Mn(OH)2 (298 K) was studied experimentally, and its formation enthalpy equals -694 kJ/mol.
Re2O7 (298 K) was studied experimentally, and its formation enthalpy equals -1240 kJ/mol.
SnBr2 (orthorhombic) was studied experimentally, and its formation enthalpy equals -268 kJ/mol.
As measured, SnSe (α, assessed from several experiments, 298.15 K) is found to have a formation enthalpy of -110 kJ/mol.
Cu2OCl2 (298 K) was studied experimentally, and its formation enthalpy equals -385 kJ/mol.
As measured, WO2 (298.15 K) is found to have a formation enthalpy of -590 kJ/mol.
K2Al2Si6O16 (sanidine, 298 K) was studied experimentally, and its formation enthalpy equals -7900 kJ/mol.
ReBr3 (298 K) was studied experimentally, and its formation enthalpy equals -176 kJ/mol.
V3O5 (298 K) was studied experimentally, and its formation enthalpy equals -1950 kJ/mol.
As measured, ReO2 (298 K) is found to have a formation enthalpy of -423 kJ/mol.
CaSO4(H2O)0.5 (α, 298.15 K) was studied experimentally, and its formation enthalpy equals -1580 kJ/mol.
NiAl3 (orthorhombic, 298 K) was studied experimentally, and its formation enthalpy equals -151 kJ/mol.
MnS (298 K) was studied experimentally, and its formation enthalpy equals -213 kJ/mol.
As measured, HoRh (298 K) is found to have a formation enthalpy of -174 kJ/mol.
Na6Si2O7(H2O)11 (298 K) was studied experimentally, and its formation enthalpy equals -6900 kJ/mol.
As measured, NbFe2 (P63/mmc, C14) is found to have a formation enthalpy of -61 kJ/mol.